Experimental results

As measured, Mo is found to have a resistivity of 5.2 μΩ cm.
As measured, Ti (polycrystal, hexagonal, 273 K) is found to have a resistivity of 42 μΩ cm.
As measured, Cu0.6261Pd0.3739 (400 K) is found to have a resistivity of 29 μΩ cm.
Ni (99.87% pure, 773 K) was studied experimentally, and its resistivity equals 36 μΩ cm.
MoSi2 (film, approximate, typical thin film) was studied experimentally, and its resistivity equals 100 μΩ cm.
In (conductivity, rounded to integer) was studied experimentally, and its resistivity equals 7.7 μΩ cm.
As measured, Al0.989Mg0.011 (alloy, composition converted from wt%, 100 K) is found to have a resistivity of 0.96 μΩ cm.
As measured, Be (P63/mmc, hcp, along c, 273 K) is found to have a resistivity of 3.6 μΩ cm.
As measured, Co (P63/mmc, α (hcp), 293 K) is found to have a resistivity of 6.2 μΩ cm.
Ag (373 K) was studied experimentally, and its resistivity equals 2.1 μΩ cm.
As measured, Pr (ideal, residual resistivity subtracted, 273 K) is found to have a resistivity of 64 μΩ cm.
As measured, Cu (fcc) is found to have a resistivity of 1.6 μΩ cm.